Experimental results

compound, source, hyperfine field [T]
"Fe3Ga (Fm-3m, DO3, D site, extrapolated to 0 K, for Fe, 0 K)", experimental, 36
"Fe7(Se0.85Te0.15)8 (A1 site, for Fe, 298 K)", experimental, 21.7
"Fe82Zr2B16 (amorphous, mean of distribution, metallic glass, for Fe, 298 K)", experimental, 24
"Gd2Fe14B (16k2 site, for Fe, 298 K)", experimental, 30.8
"Fe5Si3 (first of two Fe sites; possibly amorphous component in milled and annealed composite, for Fe, 298 K)", experimental, 17.6
"Fe0.5Co0.5 (powder, mechanically alloyed, nanocrystalline, mean of field distribution, for Fe, 298 K)", experimental, 34.7
"YCo4B (6i site, for Co, 4.2 K)", experimental, 3
"Fe2O3 (γ (maghemite), B-site Fe3+, for Fe, 298 K)", experimental, 50.5
"Rb2FeO4 (for Fe, 2.8 K)", experimental, 14.9
"Tb3Fe27.0Cr2.0 (3:29 structure, average over Fe sites, for Fe, 300 K)", experimental, 19.2
"Tb (for Tb, 4.2 K)", experimental, 307.9
"BaFe12O19 (hexaferrite, 2b site, for Fe, 80 K)", experimental, 41.8